Task: give the experimental result for Pb3O4 (minium, 298 K).
Answer: standard entropy 211 J/(mol K)